Values from experiment

compound, source, resistivity [μΩ cm]
"Hf (polycrystal, 100 K)", experimental, 9.12
TaSi2 (bulk cast sputtering target), experimental, 46.1
"Cs (polycrystal, 273.2 K)", experimental, 18.8
"TiB2 (5 cm long crystal, 39 and 59 deg to growth axis, 298 K)", experimental, 6.6
"Bi (residual resistivity subtracted, 80 K)", experimental, 30
"TaGe2 (P6222, CrSi2 type, 77 K)", experimental, 13
"Cu0.854Zn0.146 (85 wt% Cu, 350 K)", experimental, 5.02
"Ni (polycrystal, electroformed, 99.8% pure, 293 K)", experimental, 7
Cu (195 K), experimental, 1.03
"Fe3O4 (Fd-3m, spinel, 298 K)", experimental, 4000
"Zn (P63/mmc, hcp, 293 K)", experimental, 5.43
Au (bulk), experimental, 2.05
"Pt (ideal, residual resistivity subtracted, 250 K)", experimental, 8.7
"Os (along c, 1600 K)", experimental, 43.9
NbB2 (293 K), experimental, 12
"Pt0.900W0.100 (polycrystal, 9.5 wt% W, solid solution alloy wire)", experimental, 76